{"formula": "LiNbO3 (R3c, d31)", "source": "lab-measured", "second-harmonic coefficient [pm/V]": -4.35}
{"formula": "KNbO3 (at 1064 nm, d32, axes XYZ = b,a,c)", "source": "lab-measured", "second-harmonic coefficient [pm/V]": -13.7}
{"formula": "CuInS2 (at 10600 nm, tetragonal, d36)", "source": "lab-measured", "second-harmonic coefficient [pm/V]": 9.6}
{"formula": "HIO3 (α, d14)", "source": "lab-measured", "second-harmonic coefficient [pm/V]": 6.6}
{"formula": "RbTiOPO4 (orthorhombic, d31)", "source": "lab-measured", "second-harmonic coefficient [pm/V]": 3.3}
{"formula": "LiTaO3 (d33)", "source": "lab-measured", "second-harmonic coefficient [pm/V]": -16}
{"formula": "NaIO4(H2O)3 (at 1064 nm, d33)", "source": "lab-measured", "second-harmonic coefficient [pm/V]": 1.85}
{"formula": "Ag3AsS3 (at 1500 nm, proustite, d22)", "source": "lab-measured", "second-harmonic coefficient [pm/V]": 25.5}
{"formula": "RbTiOAsO4 (at 1064 nm, d31, measured relative to KDP d36)", "source": "lab-measured", "second-harmonic coefficient [pm/V]": 1.4}
{"formula": "NH4H2PO4 (at 694.3 nm, d36)", "source": "lab-measured", "second-harmonic coefficient [pm/V]": 0.59}
{"formula": "HgS (at 10600 nm, trigonal, class 32, d11)", "source": "lab-measured", "second-harmonic coefficient [pm/V]": 50.3}
{"formula": "KH2AsO4 (at 694.3 nm, tetragonal, d36)", "source": "lab-measured", "second-harmonic coefficient [pm/V]": 0.47}